Values from experiment

Task: give the experimental result for SiC (4H).
Answer: density 3.21 g/cm³

Q: What density has been measured for Mg3Al2Si3O12 (Ia-3d, garnet, given as specific gravity)?
A: 3.58 g/cm³.

Task: give the experimental result for Na3Hg2 (Na3Hg2 type, X-ray density from lattice parameters).
Answer: density 5.66 g/cm³

Q: What density has been measured for Th3Si2 (P4/mbm, U3Si2 type)?
A: 9.8 g/cm³.